Laboratory data

[measured] GaP (at 60 nm): extinction coefficient = 0.2
[measured] Ag (at 41.33 nm, 298 K): extinction coefficient = 0.54
[measured] Au (film, at 617 nm): extinction coefficient = 3.3
[measured] Cu (film, at 450 nm, evaporated): extinction coefficient = 2.2
[measured] Cu (at 578 nm, bulk sample): extinction coefficient = 2.9
[measured] Sn (at 589 nm): extinction coefficient = 5.2
[measured] Ce (at 435.8 nm, in vacuum): extinction coefficient = 2
[measured] Si (Fd-3m, at 248 nm, diamond cubic): extinction coefficient = 3.6